Gap
- Ca5Al2Sb6: 0.5 eV
- AgAlSnSe4: 1.85 eV